Laboratory data

Measurements on NaNO3 (given as specific gravity) yield a density of 2.26 g/cm³.
By experiment, one obtains for NiCr2O4 (Fd-3m, spinel) a density of 5.27 g/cm³.
By experiment, one obtains for RhSe2 (Pa-3, powder, pyrite) a density of 8.012 g/cm³.
By experiment, one obtains for Zn (initial density of shock-test sample) a density of 7.138 g/cm³.